Laboratory data

[measured] KNiF3 (perovskite): Néel temperature = 246 K
[measured] Er0.9Dy0.1 (basal-plane helix orders first): Néel temperature = 93 K
[measured] Sc2FeRu5B2: Néel temperature = 13 K
[measured] MnSe (approximate): Néel temperature = 150 K
[measured] FeOCl (powder): Néel temperature = 84 K
[measured] Sr2YbRuO6 (double perovskite): Néel temperature = 44 K
[measured] Sr3Ir2O7 (layered perovskite): Néel temperature = 285 K
[measured] HoSe (Fm-3m, rocksalt): Néel temperature = 20 K
[measured] Li3Mg2RuO6 (Fddd, ordered NaCl type, Fddd): Néel temperature = 17 K
[measured] Pt2MnGa: Néel temperature = 75 K
[measured] ErNiGe (Pnma, TiNiSi type): Néel temperature = 2.9 K
[measured] Mn5(OH)4(VO4)2 (C2/m, reppiaite, canted antiferromagnetic ordering): Néel temperature = 57 K